Laboratory data

Q: What refractive index has been measured for Rb2Cr2O7 (at 589 nm, greatest principal value)?
A: 1.824.

Q: What refractive index has been measured for Cr2O3 (R-3c, at 589 nm, corundum, along c)?
A: 2.5.